SrMg0.5W0.5O3 (perovskite, from unit-cell volume) was studied experimentally, and its density equals 6.456 g/cm³.